Values from experiment

## GeNi2O4 (spinel, upper of two transitions)
Measured results
Néel temperature: 12 K